Measured properties

formula, source, defect level above the valence band [eV]
"InP (donor, Cr4+/Cr3+, for Cr)", measured, 0.61
"Ge (acceptor, one of two levels, for Mn)", measured, 0.16